{"formula": "TeO2 (tetragonal, thermodynamic, from measured expansion, bulk modulus and heat capacity, 293 K)", "source": "experimental", "Grüneisen parameter": 0.873}
{"formula": "NaBr (Fm-3m, rock salt, 300 K)", "source": "experimental", "Grüneisen parameter": 1.672}
{"formula": "NaCl (high-temperature limit)", "source": "experimental", "Grüneisen parameter": 1.58}
{"formula": "V", "source": "experimental", "Grüneisen parameter": 1.3}
{"formula": "Pb (derived from expansion, compressibility and heat capacity)", "source": "experimental", "Grüneisen parameter": 2.73}
{"formula": "K", "source": "experimental", "Grüneisen parameter": 1.35}
{"formula": "CaCO3 (R-3c, calcite, thermodynamic, with Hill average bulk modulus, 298 K)", "source": "experimental", "Grüneisen parameter": 0.572}
{"formula": "BeO (bromellite, 298 K)", "source": "experimental", "Grüneisen parameter": 1.27}
{"formula": "B2O3 (amorphous, thermal, low-temperature limit, extrapolated to 0 K, 0 K)", "source": "experimental", "Grüneisen parameter": 0.2}
{"formula": "Mg2SiO4 (thermodynamic gamma)", "source": "experimental", "Grüneisen parameter": 1.18}
{"formula": "La3S4 (high-temperature value)", "source": "experimental", "Grüneisen parameter": 2}
{"formula": "Pd (derived from expansion, compressibility and heat capacity)", "source": "experimental", "Grüneisen parameter": 2.23}
{"formula": "NaBr", "source": "experimental", "Grüneisen parameter": 1.65}
{"formula": "NaI (high-temperature limit)", "source": "experimental", "Grüneisen parameter": 1.71}
{"formula": "Mo", "source": "experimental", "Grüneisen parameter": 1.7}
{"formula": "CaWO4 (tetragonal, Hill average of measured adiabatic single-crystal elastic constants, 293 K)", "source": "experimental", "Grüneisen parameter": 1.248}
{"formula": "Pt", "source": "experimental", "Grüneisen parameter": 2.7}
{"formula": "NaI (Fm-3m, NaCl structure, thermodynamic, 298 K)", "source": "experimental", "Grüneisen parameter": 1.66}
{"formula": "Ne (Fm-3m, fcc, 8 K)", "source": "experimental", "Grüneisen parameter": 2.9}
{"formula": "Cu", "source": "experimental", "Grüneisen parameter": 2.04}
{"formula": "Al (Fm-3m, fcc, from thermal expansion, bulk modulus and heat capacity)", "source": "experimental", "Grüneisen parameter": 2.22}
{"formula": "Pd (Fm-3m, fcc, 293 K)", "source": "experimental", "Grüneisen parameter": 2.37}
{"formula": "MgAl2O4", "source": "experimental", "Grüneisen parameter": 1.41}
{"formula": "CdTe (high-temperature value)", "source": "experimental", "Grüneisen parameter": 0.52}